Experimental results

| formula | bond length [Å], experimental |
|---|---|
| Co2P4O12 (mean over all PO4 tetrahedra, for P-O) | 1.55 |